| formula | ordered moment [μB], experimental |
|---|---|
| MnI2 (CdI2 type, for Mn) | 4.6 |
| Nd0.55Y0.45MnO3 (b component of cycloid only, for Mn, along b, 2 K) | 2.8 |
| Fe0.5Ni0.5 (disordered, for Fe, 300 K) | 2.54 |
| YMn2Si2 (approximate, common to the compound series, for Mn, 80 K) | 1.8 |
| Fe3Al (Fm-3m, D03, Fe1 site, for Fe) | 1.46 |
| Pr0.6Sr0.4MnO3 (perovskite, for Mn) | 3.47 |
| Co (spin moment, 3d plus 4s, for Co) | 1.71 |
| Er0.8Dy0.2 (basal-plane component of cone, average per rare-earth atom, in the basal plane, 4.2 K) | 6 |
| UPdIn (P-62m, ZrNiAl type, square-up +-++- structure below 8.5 K, for U) | 1.5 |
| YFe10V2 (I4/mmm, ThMn12 type, 8f site, for Fe, 4.2 K) | 1.53 |
| Fe0.25Ni0.75 (disordered, for Ni, 300 K) | 0.63 |
| Y2Co14B (powder, approximate mean over all Co sites, for Co) | 1.4 |
| Ni0.95V0.05 (in 57.3 kOe, for Ni, 4.2 K) | 0.346 |
| Mn (α, site I, noncollinear antiferromagnetic state, Freeman-Watson form factor, for Mn) | 2.32 |
| TbCo2B2C (for Tb, along a) | 7.6 |
| FeTiO3 (approximate, for Fe) | 4 |